Experimental results

composition & method & unit cell \\
\hline
CuO (ceramic, tenorite, 298 K) & experiment & a = 4.69 Å, b = 3.42 Å, c = 5.13 Å \\
GaRb3P2 & experiment & a = 14.63 Å, b = 24.89 Å, c = 9.16 Å \\
Na1.81FeFe(CN)6 (monoclinic, contains 12 wt% water) & experiment & a = 10.43 Å, b = 7.51 Å, c = 7.27 Å \\
La2C3 (I-43d, Pu2C3 type) & experiment & a = 8.82 Å \\